{"formula": "Na2HPO4 (1s, for Na)", "source": "measured", "core-level binding energy [eV]": 1071.6}
{"formula": "MgSeO4 (3d5/2, for Se)", "source": "measured", "core-level binding energy [eV]": 59.5}